Experimental results

[measured] CeP5O14: melting point = 1340 K
[measured] FeCl3 (FeCl3 type): melting point = 573 K
[measured] TeCl2: melting point = 481 K
[measured] SbF3: melting point = 563 K
[measured] HBr (solid): melting point = 185 K
[measured] PH3: melting point = 141 K
[measured] LaB4 (incongruent): melting point = 2070 K
[measured] CuBr: melting point = 770 K
[measured] LiClO4: melting point = 509 K
[measured] Si (crystalline): melting point = 1690 K
[measured] Cr2B: melting point = 2140 K
[measured] Th3(AsO3)4: melting point = 1050 K
[measured] Fe2SiO4 (olivine): melting point = 1480 K
[measured] MgSO4 (solid-liquid boundary of heat capacity table): melting point = 1400 K
[measured] GaCl3: melting point = 351 K
[measured] HfSi (Pnma, B27): melting point = 2420 K